Measured properties

- Ca4GdO(BO3)3 (at 1064.2 nm, d32): second-harmonic coefficient (experimental) 2.3 pm/V
- HgGa2S4 (at 1064 nm, d36, absolute value, measured relative to d36 of AgGaS2): second-harmonic coefficient (experimental) 20 pm/V
- KH2PO4 (at 694.3 nm, orthorhombic, d32, phase below -150 C): second-harmonic coefficient (experimental) 0.39 pm/V
- CdTe (at 28000 nm, cubic, d14): second-harmonic coefficient (experimental) 59 pm/V